| compound | band gap [eV], measured |
|---|---|
| SiC (F-43m, 3C, 300 K) | 2.29 |
| Cs3Sb (cubic, p-type photocathode) | 1.6 |
| Ga0.68In0.32As | 1.0 |
| In0.70Al0.30As (film, direct, metamorphic layer on GaAs, photoreflectance, 300 K) | 1.0 |
| Cs3Sb (direct) | 1.6 |
| WO3 | 2.7 |
| TiO2 (P42/mnm, rutile, quasiparticle gap, photoemission and inverse photoemission) | 3.6 |
| In10Pb5.5Fe1.5S22 (monoclinic) | 0.95 |